composition & method & longitudinal speed of sound [m/s] \\
\hline
W (Im-3m, polycrystal, bcc) & experiment & 5208 \\
BaTiO3 (ceramic, unpoled, hot-pressed, 298 K) & experiment & 4639 \\
CoSb3 (skutterudite, 298 K) & experiment & 4623 \\
AlN & experiment & 11350 \\
Fe (from measured elastic properties) & experiment & 5850 \\
Al & experiment & 6190 \\
Bi0.96Pb0.04CuSe0.975Te0.025O (polycrystal, sample density 8.51 g/cm3, 300 K) & experiment & 3723 \\
PbNb2O6 (ceramic, piezoelectric transducer ceramic) & experiment & 3300 \\